The valence and conduction bands of CsCdCeSe3 are separated by around 2.4 eV.

What is the energy gap of CeCo12B6? It has none, as it is a metal.